Measured properties

- LaIr4Ge3Sb9 (Im-3, polycrystal, skutterudite, nominal composition, refined La occupancy 0.53): unit cell (experimental) a = 9.202 Å
- KAlSi3O8 (high sanidine, 298 K): unit cell (experimental) a = 8.615 Å, b = 13.031 Å, c = 7.177 Å
- Ag3Pb2Sb3S8 (diaphorite, monoclinic): unit cell (experimental) b = 17.914 Å
- BaSn1.01Pb1.99 (P63/mmc, BaSn2.6Bi0.4 type): unit cell (experimental) a = 7.281 Å, c = 22.548 Å
- Sm2S3 (I-43d, γ, Th3P4-defect structure): unit cell (experimental) a = 8.448 Å
- Pb2Br2CO3 (phosgenite type): unit cell (experimental) a = 8.36 Å, c = 9.08 Å
- Cu4PbBiFeS6 (miharaite): unit cell (experimental) c = 3.88 Å
- Ru2Si3 (orthorhombic, Pbcn setting): unit cell (experimental) a = 11.057 Å, b = 8.934 Å, c = 5.533 Å
- CuInSe2 (film, Cu:In:Se 24:24.46:51.55): unit cell (experimental) a = 5.78 Å
- NiMnSb (F-43m, C1b half-Heusler): unit cell (experimental) a = 5.925 Å
- LiH (Fm-3m, rock-salt, 7LiH isotopic composition, 298 K): unit cell (experimental) a = 4.086 Å
- BP (zincblende, 298 K): unit cell (experimental) a = 4.538 Å
- ErRh4B4 (tetragonal): unit cell (experimental) a = 5.299 Å
- NH4SCN (81 K): unit cell (experimental) a = 4.142 Å, b = 7.063 Å, c = 13.078 Å
- NiRb(PO3)3 (R3, rhombohedral): unit cell (experimental) a = 10.161 Å, c = 7.138 Å
- Y (Im-3m, β, bcc, 1751 K): unit cell (experimental) a = 4.1 Å
- CaTm2S4 (orthorhombic): unit cell (experimental) a = 12.85 Å, b = 12.98 Å, c = 3.84 Å
- (PbS)1.14(NbS2)2 (monoclinic misfit layer, NbS2 sublattice): unit cell (experimental) a = 3.32 Å, b = 5.781 Å, c = 36.042 Å
- SiC (P63mc, α, 6H): unit cell (experimental) a = 3.073 Å, c = 15.07 Å
- Al3.92Cr0.5Si1.58O9.79 (mullite type): unit cell (experimental) a = 7.567 Å, b = 7.709 Å, c = 2.902 Å
- ZnO (film, hexagonal): unit cell (experimental) a = 3.259 Å, c = 5.202 Å
- PrRh4P8Ge4 (Im-3, filled skutterudite): unit cell (experimental) a = 8.171 Å
- Dy4Ni10Ga21 (Ho4Ni10Ga21 type): unit cell (experimental) a = 20.87 Å, b = 15.45 Å, c = 4.091 Å
- TlGdTe2 (monoclinic): unit cell (experimental) a = 7.94 Å, b = 17.64 Å, c = 4.34 Å
- NiTi (B19'): unit cell (experimental) c = 4.622 Å
- CdTi0.4Cr1.6S4 (Fd-3m, spinel): unit cell (experimental) a = 10.257 Å
- K4P2O7(H2O)3: unit cell (experimental) a = 9.701 Å, b = 10.021 Å, c = 12.056 Å
- Zr2TlN (P63/mmc, M2AX (211 MAX phase)): unit cell (experimental) a = 3.3 Å, c = 14.71 Å
- YVO3 (orthorhombic perovskite, Pbnm setting): unit cell (experimental) a = 5.282 Å, b = 5.589 Å, c = 7.55 Å
- MoSe2 (2H): unit cell (experimental) a = 3.288 Å
- CoVSb (half-Heusler): unit cell (experimental) a = 5.801 Å
- Cu12As4S13 (I-43m, tetrahedrite, 298 K): unit cell (experimental) a = 10.19 Å